Reported measurements

By experiment, one obtains for ZrO2 (at 589 nm, baddeleyite) a refractive index of 2.19.

By experiment, one obtains for Ca2B5SiO9(OH)5 (at 589 nm, howlite, birefringent, single value) a refractive index of 1.59.